Experimental results

Researchers measured GaAs (n-type, corrected for image force lowering, with Ti) and found that its Schottky barrier for electrons is 0.84 eV.
When Si (n-type, amorphous alloy contact, annealed 350 C 16 h, with Nb47Ni53) is measured, the Schottky barrier for electrons is 0.54 eV.
When SiC (F-43m, 3C, n-type, after sintering up to 800 C, interface reacted to silicide and carbide, with Pt) is measured, the Schottky barrier for electrons is 1.35 eV.
When GaAs (n-type, Ti/Pt/Au stack, cleaned in open air, with Ti) is measured, the Schottky barrier for electrons is 0.78 eV.
When InSb (vacuum-cleaved and chemically prepared surfaces, with Ag, 77 K) is measured, the Schottky barrier for electrons is 0.18 eV.
Researchers measured GaAs ((100) face, n-type, 10 A Te interlayer, with Au) and found that its Schottky barrier for electrons is 0.81 eV.
Researchers measured Si ((100) face, n-type, electrodeposited Co, ideality factor 1.19, with Co, 300 K) and found that its Schottky barrier for electrons is 0.7 eV.
Researchers measured In0.53Ga0.47As (Al deposited in situ on MBE layer, with Al) and found that its Schottky barrier for electrons is 0.2 eV.
Researchers measured Si (n-type Si, contact is silicide formed by reaction of the metal, with Er) and found that its Schottky barrier for electrons is 0.39 eV.
When GaAs (n-type, after 250 C heat treatment in H2, with Au) is measured, the Schottky barrier for electrons is 0.88 eV.
When Si (n-type, with Cr) is measured, the Schottky barrier for electrons is 0.56 eV.
When GaAs ((001) face, contact annealed at 350 C, interface reacted to ternary phase, with Ni) is measured, the Schottky barrier for electrons is 0.84 eV.
Researchers measured ZnS (vacuum-cleaved surface, with Ag, 298 K) and found that its Schottky barrier for electrons is 1.65 eV.
When Ge (n-type, highest reported value, with Hf, 300 K) is measured, the Schottky barrier for electrons is 0.64 eV.
When Si (n-type, cleaved surface, with Al) is measured, the Schottky barrier for electrons is 0.61 eV.
Researchers measured Al0.15Ga0.85N (film, 1e+17 carriers per cm³, n-type, MOVPE epilayer, with Ni) and found that its Schottky barrier for electrons is 1.26 eV.